Reported measurements

(NH4)6Mo7O24(H2O)4 (absorption edge from [F(R)hv]^2 plot, UV-Vis diffuse reflectance) | experimental | optical gap 3.65 eV
Si0.86H0.14 (amorphous, film, a-Si:H, E04 (absorption coefficient 1e4 cm-1), CVD at 445 C, optical absorption) | experimental | optical gap 1.85 eV
In2O3 (film, Sn-doped, In:Sn 9:1) | experimental | optical gap 3.84 eV
Ge10Se90 (amorphous) | experimental | optical gap 1.67 eV
CsSnCl3 (optical transmission) | experimental | optical gap 2.88 eV
CuIn3Se5 (ordered vacancy compound) | experimental | optical gap 1.18 eV
CeCo0.05Ti0.95O3.97 (powder, sol-gel) | experimental | optical gap 1.57 eV
TiO2 (film, deposited at 250 °C, optical transmission and reflection) | experimental | optical gap 3.53 eV
Sr0.895La0.07TiO3 (indirect-gap Tauc analysis, gap type unknown, Tauc plot) | experimental | optical gap 3.14 eV
SnS2 (P-3m1, film, CdI2 type, direct-gap extrapolation, sulphurised at 350 C, absorbance Tauc plot) | experimental | optical gap 2.01 eV
ZnO (film, RF magnetron sputtered, optical absorption) | experimental | optical gap 3.2 eV
Zn0.95Fe0.05O (5% Fe-doped ZnO, sol-gel) | experimental | optical gap 3.08 eV
SnO2 (P42/mnm, rutile, direct transition, E parallel c, along c) | experimental | optical gap 4.1 eV